Reported measurements

composition, source, thermal conductivity [W/(cm K)]
TiC (300 K), measured, 0.24
"Bi (total, pure sample of large crystal size, 4 K)", measured, 15
"Ca0.034Ba0.966TiO3 (specimen density 5.8 g/cm3, 375.7 K)", measured, 0.035
HgTe, measured, 0.027